Laboratory data

Experiments find that SiO2 (at 589 nm, low quartz (β-quartz in the source's naming), in the basal plane) has a refractive index of 1.544.
Experiments find that Rb2Cu(SO4)2(H2O)6 (at 718 nm, greatest principal value) has a refractive index of 1.4989.
Experiment gives CuI (at 589 nm, marshite) a refractive index of 2.346.
Experiments find that As2S3 (amorphous, at 640 nm, glass) has a refractive index of 2.6004.
Experiment gives Na2Fe5Si8O22(OH)2 (at 589 nm, riebeckite, greatest principal value) a refractive index of 1.697.
Experiments find that AlPO4(H2O)2 (at 589 nm, metavariscite, small grains, least principal value) has a refractive index of 1.551.
Experiment gives Zr(SO4)2(H2O)4 (at 589 nm, least principal value) a refractive index of 1.614.
Experiments find that WSe2 (at 589 nm, middle principal value) has a refractive index of 4.5.
Experiments find that Al2O3 (R-3c, corundum, ruby, red light, along c) has a refractive index of 1.759.
Experiments find that LiNbO3 (at 700 nm, uniaxial) has a refractive index of 2.27.
Experiments find that CdTe (at 10000 nm) has a refractive index of 2.68.
Experiments find that AlN (at 250 nm, along c, 300 K) has a refractive index of 2.504.